Values from experiment

Rh | experimental | work function 4.68 eV
U | experimental | work function 3.5 eV